Measurements on Y0.35Ca0.65MnO3 (orthorhombic perovskite, second fit region, at lower temperature, below charge ordering) yield a Curie-Weiss temperature of -201 K.
Measurements on DyCuAl (Fe2P type) yield a Curie-Weiss temperature of 29 K.